Band gap
- Li₄CdSn₂S₇: 2.59 eV
- Li₂CuMo₂O₈: 1.54 eV
- Hg₃Li: 0 eV
- Li₃Sb (hexagonal): 1.0 eV